Values from experiment

By experiment, one obtains for MoS2 (thin flake, gap minus electron barrier, with Ni) a Schottky barrier for holes of 1.03 eV.
By experiment, one obtains for Si ((111) face, epitaxial, 8-fold type B interface, with CoSi2) a Schottky barrier for holes of 0.44 eV.
By experiment, one obtains for Si (p-type, typical value, with Au) a Schottky barrier for holes of 0.3 eV.